Measured properties

Tl (sublimation enthalpy) by measurement -> cohesive energy 180 kJ/mol
Be (standard atomisation enthalpy at 298 K, 298 K) by measurement -> cohesive energy 324 kJ/mol
Na (standard enthalpy of atomization, not 0 K) by measurement -> cohesive energy 108 kJ/mol
Ni (standard enthalpy of atomisation) by measurement -> cohesive energy 431 kJ/mol
Pd (sublimation enthalpy to monatomic gas at 298 K, 298 K) by measurement -> cohesive energy 378.2 kJ/mol
V (atomisation enthalpy at 298 K, 298 K) by measurement -> cohesive energy 514 kJ/mol
Fe (enthalpy of atomisation) by measurement -> cohesive energy 416.3 kJ/mol
Ge (atomisation enthalpy at 25 C, 298 K) by measurement -> cohesive energy 372 kJ/mol
Co (enthalpy of atomisation at 298 K, not 0 K, 298 K) by measurement -> cohesive energy 428.4 kJ/mol
Bi (standard enthalpy of atomisation, 298 K) by measurement -> cohesive energy 210 kJ/mol
Cu (enthalpy of sublimation) by measurement -> cohesive energy 337.7 kJ/mol
Mo (heat of sublimation, 298 K) by measurement -> cohesive energy 664.5 kJ/mol
La (enthalpy of formation of monatomic gas at 298 K, 298 K) by measurement -> cohesive energy 429.7 kJ/mol
Al (Fm-3m, fcc, heat of atomization) by measurement -> cohesive energy 326 kJ/mol
Ge (enthalpy of atomisation) by measurement -> cohesive energy 377 kJ/mol
NaNO3 (298 K) by measurement -> cohesive energy 1795.4 kJ/mol
Cs (Im-3m, bcc) by measurement -> cohesive energy 79.97 kJ/mol
Li (standard enthalpy of sublimation, not 0 K) by measurement -> cohesive energy 159 kJ/mol
SiO2 (enthalpy of atomisation at 298 K, 298 K) by measurement -> cohesive energy 1864.9 kJ/mol
Tm (enthalpy of atomisation at 298 K, 298 K) by measurement -> cohesive energy 245 kJ/mol
Zn (standard atomisation enthalpy) by measurement -> cohesive energy 131 kJ/mol
Ti (heat of atomization at 298 K, 298 K) by measurement -> cohesive energy 473 kJ/mol
Ac (sublimation enthalpy at 298 K, 298 K) by measurement -> cohesive energy 406 kJ/mol
NH4Cl (solid, enthalpy of atomisation at 298.15 K, 298.15 K) by measurement -> cohesive energy 1779.4 kJ/mol